Experimental results

Experiments find that TiCl4 (solid, 194 K) has a density of 2.06 g/cm³. Experiment gives CaAl2Si2O8 (P-1, anorthite, calculated from X-ray cell) a density of 2.76 g/cm³.